- Ni (for C): diffusion prefactor D0 (measured) 0.13 cm²/s
- Zr (polycrystal, alpha, for Nb, 1013 to 1130 K): diffusion prefactor D0 (measured) 6.6e-06 cm²/s
- C (for Ni, along c, 1023 to 1333 K): diffusion prefactor D0 (measured) 2.2 cm²/s
- Ag (impurity diffusion, for Au): diffusion prefactor D0 (measured) 0.26 cm²/s
- Al0.48Li0.50Ag0.02 (for Li, 300 to 368 K): diffusion prefactor D0 (measured) 1.66e-06 cm²/s
- K (polycrystal, for Na, 273 to 335 K): diffusion prefactor D0 (measured) 0.058 cm²/s
- Si (intrinsic, substitutional dopant, for P): diffusion prefactor D0 (measured) 3.85 cm²/s
- Ti (polycrystal, β, for U, 1188 to 1298 K): diffusion prefactor D0 (measured) 0.002 cm²/s
- Na (for Na): diffusion prefactor D0 (measured) 0.24 cm²/s
- Ni0.84Mo0.16 (polycrystal, for Mo, 1223 to 1623 K): diffusion prefactor D0 (measured) 1.3 cm²/s
- AgCl (for Cl, 573 to 723 K): diffusion prefactor D0 (measured) 1250 cm²/s
- GaAs (low concentration limit, for S): diffusion prefactor D0 (measured) 1.6e-05 cm²/s
- Ge (for Te, 1043 to 1173 K): diffusion prefactor D0 (measured) 2.6 cm²/s
- Cu0.702Ni0.093Zn0.205 (polycrystal, for Zn, 1023 to 1248 K): diffusion prefactor D0 (measured) 1.41 cm²/s
- Pb (above 500 K, for Cu): diffusion prefactor D0 (measured) 0.0079 cm²/s
- Cu (Fm-3m, fcc, for Ag): diffusion prefactor D0 (measured) 0.63 cm²/s